When Mg2Si (298 K) is measured, the standard entropy is 18 cal/(mol K).
Researchers measured Ti (P63/mmc, α, 298 K) and found that its standard entropy is 7.3 cal/(mol K).